Experimental results

composition & method & heat capacity [J/(mol K)] \\
\hline
Ni (293 K) & experiment & 28.2 \\
Na (bcc, 293 K) & experiment & 28.05 \\
Ag2S (298 K) & experiment & 74.6 \\
Al (99.99% purity, 293 K) & experiment & 24 \\